Values from experiment

Q: What unit cell has been measured for SiC (hexagonal, 300 K)?
A: a = 3.08 Å, c = 15.11 Å.

Task: give the experimental result for Tl4SiS4 (monoclinic).
Answer: unit cell a = 12.52 Å, b = 11.24 Å, c = 7.57 Å

Task: give the experimental result for Sb2Se3 (orthorhombic).
Answer: unit cell a = 11.62 Å, b = 11.77 Å, c = 3.96 Å

Q: What unit cell has been measured for Nd0.03Gd0.97Al3(BO3)4?
A: a = 9.34 Å, c = 7.31 Å.

Task: give the experimental result for TiB (FeB type).
Answer: unit cell c = 4.54 Å

Q: What unit cell has been measured for CaKMg(H2O)16Al5Si13O36 (P-6m2, offretite)?
A: a = 13.31 Å, c = 7.59 Å.

Q: What unit cell has been measured for Pb2CoTeO6 (polycrystal, monoclinic (below 125 K), 5 K)?
A: a = 5.72 Å, b = 5.64 Å, c = 7.93 Å.

Q: What unit cell has been measured for Ni3Sn2 (P63/mmc, HT, InNi2 type, Sn-rich limit of homogeneity range at 500 C)?
A: a = 4.05 Å, c = 5.13 Å.

Task: give the experimental result for HoBa2Cu4O8 (orthorhombic).
Answer: unit cell a = 3.85 Å, b = 3.87 Å, c = 27.3 Å

Task: give the experimental result for Pb6Bi4(SiO4)6 (P63/m, apatite).
Answer: unit cell a = 9.75 Å, c = 7.25 Å

Task: give the experimental result for SnI4(S8)2 (orthorhombic).
Answer: unit cell b = 21.76 Å

Task: give the experimental result for CaMnO3 (orthorhombic perovskite).
Answer: unit cell b = 7.45 Å

Q: What unit cell has been measured for Mg3Bi2 (hexagonal)?
A: a = 4.67 Å, c = 7.39 Å.

Q: What unit cell has been measured for YMnO3 (hexagonal (high-temperature), above 660 C)?
A: a = 6.23 Å, c = 11.45 Å.

Task: give the experimental result for Nd2S3 (γ).
Answer: unit cell a = 8.53 Å

Q: What unit cell has been measured for Ni1.5Cr(CN)6 (powder, Prussian blue type, fcc, hydrated)?
A: a = 10.47 Å.